Experimental results

formula, source, elastic constant C12 [GPa]
Fe (300 K), measured, 135
KF (200 K), measured, 16
"Cu3Au (adiabatic, 298 K)", measured, 138
CuCl (nantokite), measured, 36
TeO2 (tetragonal), measured, 51
"W (adiabatic, 0 K)", measured, 205
"Y3Fe5O12 (Ia-3d, garnet, 298 K)", measured, 111
KCl0.402Br0.598 (298 K), measured, 6.3
"Au0.8Cu0.2 (Fm-3m, A1, adiabatic, 298 K)", measured, 156
Tl (300 K), measured, 35
"NbO2 (tetragonal, 293 K)", measured, 93
BaF2 (298 K), measured, 42
Pr (dhcp), measured, 23
"Se (trigonal, 298 K)", measured, 6.6
"(ZrO2)0.8792(Y2O3)0.1208 (cubic, 673 K)", measured, 100
"SiO2 (quartz, trigonal)", measured, 7
"InSb (F-43m, ZnS type, adiabatic)", measured, 37
Cs (78 K), measured, 2.1
"NiO (bunsenite, 298 K)", measured, 141
"CdS (P63mc, B4 (α-ZnS type), 300 K)", measured, 52
"GaAs (heavily doped p-type, adiabatic, 300 K)", measured, 54
ZnO (hexagonal), measured, 121
"V (Im-3m, bcc, adiabatic, 300 K)", measured, 120
"U (α, 293 K)", measured, 46
"CsBr (Pm-3m, CsCl type, 286 K)", measured, 8.3
"Fe (α, adiabatic, 298 K)", measured, 135
"Re (hexagonal, 293 K)", measured, 277
"K (low reliability, 298 K)", measured, 3.1
"PbS (galena, 298 K)", measured, 38
"ZnO (P63mc, zincite, 298 K)", measured, 121
"NaCl (adiabatic, 298 K)", measured, 13
"NiAl (Pm-3m, B2, 1173 K)", measured, 121